Reported measurements

Task: give the experimental result for ZrSi2 (300 K).
Answer: density 4.9 g/cm³

Task: give the experimental result for SiO2 (high (β) quartz, high-temperature form).
Answer: density 2.53 g/cm³